Reported measurements

[experimental] CaMg(CO3)2 (R-3, dolomite, 298 K): elastic constant C15 = 13.7 GPa